Experimental results

| formula | plasma energy [eV], experimental |
|---|---|
| Zn | 10 |
| La0.7Ca0.3MnO3 (effective plasma frequency of the mobile carriers) | 1.1 |
| Rh (from infrared Drude fit) | 5.19 |
| Au (Fm-3m, fcc) | 9.03 |
| Nb (from infrared Drude fit) | 7.91 |
| LaB6 (conduction electrons, free-electron part of permittivity zero) | 4.2 |
| Cu (Drude plasma energy) | 8.8 |
| Au (film, 100 nm unannealed film on Si, defects lower value) | 7.84 |
| Ag | 9.2 |
| YBa2Cu3O7 (Cu-O chain (1-D) carriers only, along b) | 2.4 |
| CuSe2 (approximate, free-carrier part with interband transitions removed) | 5.4 |
| NbSi2 | 2.3 |
| K (from optical plasma edge, core polarisation neglected) | 3.94 |
| CeS (unscreened, from low-energy Drude fit) | 4.83 |
| Au | 8.54 |
| Pd81Si19 (amorphous, glassy, Drude fit up to 0.65 eV, damping 0.75 eV) | 7.3 |